Measured properties

composition & method & superconducting temperature [K] \\
\hline
Nb (polycrystal, commercial wire, resistivity ratio 22.1) & experiment & 9.21 \\
NbSe2 (2Ha, distorted, charge-density-wave distorted modification) & experiment & 7.16 \\
NbBe2 (Laves phase) & experiment & 2.6 \\
(Ni0.33Zr0.67)0.90V0.10 (amorphous) & experiment & 2.08 \\
RhZr & experiment & 2.7 \\
FeSe (monolayer, monolayer on SrTiO3, approximate) & experiment & 65 \\
Nb0.2Ta0.8 & experiment & 4.65 \\
HgBa2CuO4.066 & experiment & 88.5 \\
Bi2Sr2Ca2Cu3O10 (2223, approximate) & experiment & 110 \\
Nb2PdS5 (polycrystal) & experiment & 5.8 \\
Nb0.335Ta0.335Mo0.11Hf0.11W0.11 (Im-3m, bcc) & experiment & 4.3 \\
Hg0.5Pb0.5Ba2Ca2Cu3O8 (P4/mmm, tetragonal) & experiment & 103 \\